Measured properties

Experiment gives Au0.8Ni0.2 (polycrystal, for Au) an activation energy of diffusion of 40 kcal/mol. Experiments find that Mg (for Mg, 740 to 908 K) has an activation energy of diffusion of 32 kcal/mol. Experiments find that Al (chemical diffusion, 0-0.5 at.% Si, for Si, 753 to 893 K) has an activation energy of diffusion of 32 kcal/mol. Experiment gives V (for Co, 1298 to 2126 K) an activation energy of diffusion of 70 kcal/mol. Experiments find that Cu (Fm-3m, fcc, for Ni) has an activation energy of diffusion of 56 kcal/mol. Experiments find that Ag (polycrystal, for Au, 929 to 1178 K) has an activation energy of diffusion of 46 kcal/mol. Experiment gives PbS (stoichiometric, intrinsic, for Pb, 773 to 1073 K) an activation energy of diffusion of 35 kcal/mol. Experiments find that Fe (Fm-3m, γ (fcc), 0.1 wt% C, for C) has an activation energy of diffusion of 38 kcal/mol. Experiment gives Ca0.15Zr0.85O1.85 (15 mol% CaO, for O, 973 to 1373 K) an activation energy of diffusion of 28 kcal/mol. Experiment gives GaAs (F-43m, zinc blende, for Se, 1298 to 1473 K) an activation energy of diffusion of 96 kcal/mol. Experiment gives Al0.527Ni0.473 (polycrystal, for Co, 1323 to 1623 K) an activation energy of diffusion of 57 kcal/mol. Experiment gives W (self-diffusion, for W) an activation energy of diffusion of 153 kcal/mol. Experiments find that Cu (alloy with 0-28.6 at% Zn, for Zn, 914 to 1157 K) has an activation energy of diffusion of 42 kcal/mol. Experiment gives Fe0.942Si0.058 (for Fe, 1240 to 1689 K) an activation energy of diffusion of 52 kcal/mol. Experiment gives Ti (polycrystal, beta, for Zr, 1193 to 1773 K) an activation energy of diffusion of 35 kcal/mol. Experiment gives Pr (polycrystal, α, for Co, 933 to 1053 K) an activation energy of diffusion of 16 kcal/mol. Experiment gives Ni (Fm-3m, fcc, for Mo, 1423 to 1673 K) an activation energy of diffusion of 69 kcal/mol. Experiment gives Cu (for Cu) an activation energy of diffusion of 50 kcal/mol. Experiment gives Mg2SiO4 (forsterite, self-diffusion, independent of oxygen partial pressure, for O) an activation energy of diffusion of 77 kcal/mol. Experiments find that Co (chemical diffusion, 0-10 at% Mo, for Mo, 1273 to 1573 K) has an activation energy of diffusion of 63 kcal/mol. Experiments find that Zr (β, for U) has an activation energy of diffusion of 47 kcal/mol. Experiments find that Ag0.9909Sn0.0091 (polycrystal, for Ag, 973 to 1123 K) has an activation energy of diffusion of 40 kcal/mol. Experiment gives Fe (γ, for Fe) an activation energy of diffusion of 68 kcal/mol. Experiments find that Zr (α, mean including Zircaloy samples, no significant difference, for H, 548 to 973 K) has an activation energy of diffusion of 11 kcal/mol. Experiments find that Pu0.4Zr0.6 (εβ, intrinsic diffusion in a concentration gradient, for Zr, 973 to 1173 K) has an activation energy of diffusion of 40 kcal/mol. Experiment gives CuZn (β, disordered, 45.65-48.1 at.% Zn, for Sb, 771 to 867 K) an activation energy of diffusion of 24 kcal/mol. Experiment gives Li (for Ag, 340 to 433 K) an activation energy of diffusion of 13 kcal/mol. Experiment gives U (polycrystal, γ, for Nb, 1063 to 1376 K) an activation energy of diffusion of 40 kcal/mol. Experiments find that Tl (polycrystal, β, for Au, 503 to 583 K) has an activation energy of diffusion of 6 kcal/mol. Experiment gives Zr (polycrystal, β, second of two listed Arrhenius terms, for Mo, 1173 to 1908 K) an activation energy of diffusion of 69 kcal/mol. Experiment gives CoFe (polycrystal, γ, for Co, 1285 to 1437 K) an activation energy of diffusion of 69 kcal/mol. Experiments find that Si (for Ga, 1403 to 1631 K) has an activation energy of diffusion of 95 kcal/mol.